Reported measurements

As measured, Yb2O3 (for Yb) is found to have an effective paramagnetic moment of 4.3 μB.
Sm (α, paramagnetic state, for Sm, 298 K) was studied experimentally, and its effective paramagnetic moment equals 1.7 μB.
Na2Cr(SO4)2(H2O)2 (for Cr, 300 K) was studied experimentally, and its effective paramagnetic moment equals 4.9 μB.
Cs2CrOCl5 (Fm-3m, K2PtCl6 type, for Cr) was studied experimentally, and its effective paramagnetic moment equals 1.8 μB.
As measured, ZnV2O4 (Fd-3m, cubic, for V) is found to have an effective paramagnetic moment of 2.2 μB.
As measured, Eu2O3 (body-centered cubic, for Eu) is found to have an effective paramagnetic moment of 3.6 μB.
As measured, CeCrB4 (Pbam, modified Curie fit, 1.8-400 K, for Ce) is found to have an effective paramagnetic moment of 0.6 μB.
CoS2 (for Co) was studied experimentally, and its effective paramagnetic moment equals 1.9 μB.
As measured, Nb50Ni40Fe10 (amorphous, at 10.4 kOe, not corrected for magnetic clusters, for Fe) is found to have an effective paramagnetic moment of 1.6 μB.
As measured, V3O5 (semiconducting phase below the 430 K transition, Van Vleck term subtracted, for V, 300 to 430 K) is found to have an effective paramagnetic moment of 2.3 μB.
Yb2(SO4)3(H2O)8 (for Yb) was studied experimentally, and its effective paramagnetic moment equals 4.8 μB.
HoNiSn (Pnma, TiNiSi type, for Ho) was studied experimentally, and its effective paramagnetic moment equals 11 μB.
UPt3 (high-temperature Curie-Weiss fit, for U) was studied experimentally, and its effective paramagnetic moment equals 2.6 μB.
As measured, Bi1.6Cr0.8Nb1.6O7 (Fd-3m, pyrochlore, oxygen content 7-δ, for Cr, 300 K) is found to have an effective paramagnetic moment of 4.1 μB.
GdB6 (for Gd, 623 to 1033 K) was studied experimentally, and its effective paramagnetic moment equals 7.6 μB.
VBr3 (for V, 293 K) was studied experimentally, and its effective paramagnetic moment equals 2.7 μB.
As measured, TiBr3 (effective moment at the stated temperature, for Ti, 300 K) is found to have an effective paramagnetic moment of 1.4 μB.
As measured, Cs3CoCl5 (corrected for diamagnetism and TIP, Curie-Weiss, for Co, 294.8 K) is found to have an effective paramagnetic moment of 4.5 μB.
MnF2 (P42/mnm, rutile, for Mn) was studied experimentally, and its effective paramagnetic moment equals 6 μB.
As measured, Sm2(SO4)3(H2O)8 (from susceptibility at T, not Curie-Weiss fit, for Sm, 240 K) is found to have an effective paramagnetic moment of 1.4 μB.
CsCuCl3 (for Cu) was studied experimentally, and its effective paramagnetic moment equals 1.9 μB.
As measured, Fe (bcc, for Fe) is found to have an effective paramagnetic moment of 3.2 μB.
As measured, UO2Cl (for U) is found to have an effective paramagnetic moment of 1.9 μB.
As measured, PrO2 (for Pr, 296 K) is found to have an effective paramagnetic moment of 2.6 μB.